Measured properties

composition & method & Young's modulus [GPa] \\
\hline
Al2O3 & experiment & 412 \\
Pt (low reliability, 293 K) & experiment & 170 \\
WC & experiment & 716 \\
Cu & experiment & 113 \\
Al2O3 (density 3.91 g/cm3) & experiment & 385 \\
U3Si (I4/mcm, D0c type) & experiment & 154 \\
BeO (ceramic, 99.5% BeO substrate ceramic) & experiment & 314 \\
TiN (polycrystal, 298 K) & experiment & 500 \\
Al2O3 (ceramic, 99% alumina) & experiment & 345 \\
Ti0.692Nb0.302V0.006 (polycrystal, β (bcc), coarse-grained, before hydrostatic extrusion; Poisson's ratio assumed 0.41) & experiment & 63 \\
V (bcc, 294 K) & experiment & 138 \\
H2O (polycrystal, ice, 268 K) & experiment & 9.2 \\